Researchers measured PbSe (Fm-3m, cubic, direct) and found that its band gap is 0.28 eV.